Experimental results

Al2O3 (ceramic, 99% Al2O3 seal grade, density 3792 kg/m3) was studied experimentally, and its Young's modulus equals 345 GPa.
Hg0.81Cd0.19Se (film, on GaSb (211)B substrate) was studied experimentally, and its Young's modulus equals 38 GPa.
As measured, Fe (bcc, 298 K) is found to have a Young's modulus of 212 GPa.
As measured, Ti0.5Zr0.3Nb0.1Ta0.1 (β) is found to have a Young's modulus of 44 GPa.
As measured, Eu is found to have a Young's modulus of 18.2 GPa.
As measured, MoS2 (suspended few-layer flakes, 5 to 25 layers, from thickness dependence of stiffness, in the basal plane) is found to have a Young's modulus of 290 GPa.
As measured, MoSi2 (ceramic, sintered, approximately 5% porosity) is found to have a Young's modulus of 405 GPa.
C (amorphous, film, tetrahedral amorphous carbon (ta-C), about 80% sp3, pulsed laser deposited, annealed in argon) was studied experimentally, and its Young's modulus equals 759 GPa.
C (Fd-3m, film, diamond, CVD diamond film) was studied experimentally, and its Young's modulus equals 1050 GPa.
BN (ceramic, hexagonal, hot-pressed, parallel to pressing direction, 298 K) was studied experimentally, and its Young's modulus equals 91 GPa.
As measured, C (monolayer, graphene, suspended exfoliated single layer, in the basal plane) is found to have a Young's modulus of 1000 GPa.
Cu (fcc) was studied experimentally, and its Young's modulus equals 132 GPa.